Experimental results

Mg (approximate value) by measurement -> Young's modulus 42 GPa
Al2O3 (sapphire, along c) by measurement -> Young's modulus 470 GPa